Experiments find that (NH4)2SO4 (mascagnite) has a ferroelectric Curie temperature of 224 K.
Experiments find that PbFe0.5Nb0.5O3 (approximate, rhombohedral to cubic) has a ferroelectric Curie temperature of 385 K.
Experiments find that Pb2Nb2O7 has a ferroelectric Curie temperature of 15 K.
Experiments find that Ba0.9Ca0.1Ti0.9Zr0.1O3 (ceramic, perovskite) has a ferroelectric Curie temperature of 376 K.
Experiment gives K0.95Li0.05Ta0.31Nb0.69O3 (thermal expansion anomaly) a ferroelectric Curie temperature of 435 K.
Experiments find that SbSI (first-order transition) has a ferroelectric Curie temperature of 295 K.
Experiment gives Pb3Fe2WO9 (ceramic) a ferroelectric Curie temperature of 178 K.
Experiment gives Bi0.2Pb0.8Fe0.024Co0.176Ti0.8O3 (perovskite) a ferroelectric Curie temperature of 898 K.
Experiments find that BaTiO3 (approximate, free bulk crystal) has a ferroelectric Curie temperature of 400 K.
Experiment gives CsH2AsO4 a ferroelectric Curie temperature of 147 K.
Experiments find that BaTiO3 (film, 10 nm thick, -2.2% strained on SrTiO3 substrate) has a ferroelectric Curie temperature of 925 K.
Experiments find that CdTiO3 (ceramic, perovskite) has a ferroelectric Curie temperature of 85 K.